| Material | E_g (eV) |
|---|---|
| NiPS3 | 1.6 |
| TaS3 | 0.14 |